Al2O3 (ceramic, corundum, 99.5% alumina substrate) by measurement -> Young's modulus 370 GPa